{"formula": "Nd0.25La0.25Ca0.5MnO3 (approximate, on cooling from charge-ordered state)", "source": "experimental", "Curie temperature [K]": 140}
{"formula": "ErRh4B4 (lower transition, reentrant superconducting to ferromagnetic)", "source": "experimental", "Curie temperature [K]": 1}
{"formula": "Y6Fe23", "source": "experimental", "Curie temperature [K]": 471}
{"formula": "Fe (Im-3m, powder, bcc, acicular recording particles)", "source": "experimental", "Curie temperature [K]": 1040}
{"formula": "UNi0.7Fe0.3AlH0.8", "source": "experimental", "Curie temperature [K]": 90}
{"formula": "U3As4", "source": "experimental", "Curie temperature [K]": 205}
{"formula": "GdFeAl", "source": "experimental", "Curie temperature [K]": 264}
{"formula": "Ga0.88Mn0.12As (film, zincblende, optimized annealed thin film, nominal Mn doping)", "source": "experimental", "Curie temperature [K]": 179}